Reported measurements

Ti (P63/mmc, hcp, 873 K) by measurement -> elastic constant C12 99 GPa
KF (240 K) by measurement -> elastic constant C12 16 GPa
CaF2 (fluorite, 298 K) by measurement -> elastic constant C12 47 GPa
NaCl (Fm-3m, NaCl structure, adiabatic, 298 K) by measurement -> elastic constant C12 13 GPa
Na (298 K) by measurement -> elastic constant C12 6.3 GPa
SrF2 (adiabatic, 298 K) by measurement -> elastic constant C12 45 GPa
V (bcc) by measurement -> elastic constant C12 119 GPa
PbTe (cubic, 298 K) by measurement -> elastic constant C12 7 GPa
GaAs (F-43m, zincblende, 298 K) by measurement -> elastic constant C12 54 GPa
TiSe2 (P-3m1, trigonal) by measurement -> elastic constant C12 42 GPa
KTaO3 (cubic, 298 K) by measurement -> elastic constant C12 103 GPa
BaSO4 (barite, 298 K) by measurement -> elastic constant C12 46 GPa
V3Si (Pm-3n, A15, 298 K) by measurement -> elastic constant C12 121 GPa
NH4Cl (cubic, 290 K) by measurement -> elastic constant C12 8.7 GPa
RbF by measurement -> elastic constant C12 12 GPa
FeO (Fm-3m, cubic, Fe1-xO, 298 K) by measurement -> elastic constant C12 121 GPa
Ti by measurement -> elastic constant C12 92 GPa
Mg2SiO4 (forsterite, 1200 K) by measurement -> elastic constant C12 56 GPa
AuCd (bcc, ordered) by measurement -> elastic constant C12 83 GPa
Sr(NO3)2 (cubic, 293 K) by measurement -> elastic constant C12 29 GPa
NaCl (Fm-3m, halite, 298 K) by measurement -> elastic constant C12 12 GPa
PbTe (300 K) by measurement -> elastic constant C12 7.7 GPa
Re (adiabatic, 298 K) by measurement -> elastic constant C12 270 GPa
NH4Ga(SO4)2(H2O)12 (alum) by measurement -> elastic constant C12 10 GPa